Measured properties

Experiments find that Al4(PO4)3(OH)3(H2O)9 (vantasselite, measured specific gravity) has a density of 2.3 g/cm³.
Experiments find that Ge3N4 (orthorhombic, 298 K) has a density of 5.25 g/cm³.
Experiments find that Zn(HSeO3)2(H2O)2 (directly measured density) has a density of 3.212 g/cm³.
Experiment gives Mg7Si8O22(OH)2 (Pnma, anthophyllite) a density of 2.95 g/cm³.
Experiment gives Ni3S4 (Fd-3m, spinel, from unit cell) a density of 4.732 g/cm³.
Experiment gives Sb (at STP) a density of 6.691 g/cm³.
Experiment gives MnPbMn6O14 (coronadite, natural mineral, specific gravity) a density of 5.44 g/cm³.
Experiments find that Li (195 K) has a density of 0.5398 g/cm³.
Experiment gives SnO2 (cassiterite, mineral, listed as specific gravity) a density of 7 g/cm³.
Experiments find that Ir (specific gravity relative to water at 4 C) has a density of 22.41 g/cm³.
Experiments find that AgCuS (stromeyerite) has a density of 6.26 g/cm³.
Experiments find that Ti (initial density of shock-test sample) has a density of 4.528 g/cm³.